composition, source, work function [eV]
K (average over faces), experimental, 2.3
C (zero-temperature intercept of linear fit in T), experimental, 4.4
Ag (average value), experimental, 4.5
Sb (rhombohedral), experimental, 4.6
Ta (one particular crystal face), experimental, 4.2
Nd2O3 (apparent (Richardson) work function), experimental, 2.3
Fe (average of reported values), experimental, 4.4
"Al (film, relative to Ag standard at 4.33 eV)", experimental, 4.2
"SrTiO3 ((111) face, ion-bombarded surface)", experimental, 3.4
Zn ((0001) face), experimental, 4.9
Ag ((111) face), experimental, 4.8
Cs (approximate value), experimental, 2
Pt (average of several sources), experimental, 6
Co (typical literature value), experimental, 5
"LaB6 (polycrystal, 96.2% dense, spark plasma sintered)", experimental, 2.4
"Al (approximate, surface-state dependent)", experimental, 4.2